Laboratory data

Measurements on Ca5Nb2ZrO12 (ceramic, at 4.8 GHz) yield a static permittivity of 26. By experiment, one obtains for CsAl(SO4)2(H2O)12 (298 K) a static permittivity of 5. By experiment, one obtains for Se (amorphous, 10^2 to 10^10 Hz, 298 K) a static permittivity of 6. By experiment, one obtains for AlN (extrapolated from 1-8 THz indices, along c, 298 K) a static permittivity of 9.22. Measurements on BaTiO3 (poled, 298 K) yield a static permittivity of 1900. Measurements on CsBr (temperature doubtful, printed as about 20 K) yield a static permittivity of 6.6. Measurements on BaSm0.5Nb0.5O3 (ceramic, microwave frequency) yield a static permittivity of 43. Measurements on NiNb2O6 (Pbcn, ceramic, columbite, microwave frequency) yield a static permittivity of 22.6. By experiment, one obtains for Bi0.47Na0.4512Ag0.0188Ba0.06TiO3 (ceramic, at 1 kHz, 298 K) a static permittivity of 857. Measurements on Al2O3 (ceramic, at 1 kHz to 100 MHz, 99.9 wt% alumina ceramic, second grade) yield a static permittivity of 10.1. By experiment, one obtains for Ba5HoTi3V7O30 (ceramic, at 1 MHz, 298 K) a static permittivity of 18. Measurements on Al2O3 (film, thin film capacitor dielectric) yield a static permittivity of 9. Measurements on RbCl0.25Br0.75 (Fm-3m, NaCl structure) yield a static permittivity of 5.08. By experiment, one obtains for CdSe (clamped, high frequency, along c) a static permittivity of 10.2. By experiment, one obtains for K0.5Na0.5NbO3 (ceramic, perovskite, at 1 kHz, 91.3% dense, approximate value) a static permittivity of 340. Measurements on Ba10Mg0.25Ta7.9O30 (ceramic, microwave, sintered at 1600 C for 12 h) yield a static permittivity of 28.2. Measurements on Bi0.78Ba0.22Fe0.74Zn0.02Ti0.24O3 (ceramic, perovskite, Mn-doped, poled, constant stress, 298 K) yield a static permittivity of 260. Measurements on BeO (ceramic, at 1 MHz, translucent, porosity below 0.5%, 298 K) yield a static permittivity of 7. Measurements on NaI (Fm-3m, NaCl structure, 300 K) yield a static permittivity of 7.31. Measurements on Lu2O3 (film) yield a static permittivity of 12. By experiment, one obtains for SrBi4.8Nd3.2Ti7O27 (ceramic, microwave) a static permittivity of 108. By experiment, one obtains for Ba2NaNb5O15 (clamped, 10 kHz, along a, 296 K) a static permittivity of 222. Measurements on Mg2Al4Si5O18 (ceramic, cordierite, at 9.375 GHz, 97% dense, 299 K) yield a static permittivity of 4.42. Measurements on Ba0.64Sr0.36TiO3 (film, at 200 Hz, 3 um thick) yield a static permittivity of 594.